Measured properties

Measurements on Tl4SnSe4 yield a melting point of 445 °C.
By experiment, one obtains for Sc5Sn3 a melting point of 1800 °C.
Measurements on LiClO3 (rhombohedral) yield a melting point of 127.6 °C.
Measurements on V3B4 (orthorhombic) yield a melting point of 2610 °C.
Measurements on KAlSi3O8 (high sanidine, incongruent, to leucite plus liquid; approximate) yield a melting point of 1150 °C.
Measurements on YAl3(BO3)4 (incongruent) yield a melting point of 1290 °C.
By experiment, one obtains for Na2S(H2O)5 a melting point of 96 °C.
Measurements on Lu2Si2O7 (C2/m, thortveitite, Ce-doped) yield a melting point of 1900 °C.
By experiment, one obtains for TaBe12 a melting point of 1850 °C.
Measurements on KAlSi3O8 (monoclinic potassium feldspar, incongruent) yield a melting point of 1150 °C.
Measurements on ZrBr4 (above 1 atm sublimation point) yield a melting point of 450 °C.
Measurements on Ta (Im-3m, bcc) yield a melting point of 3000 °C.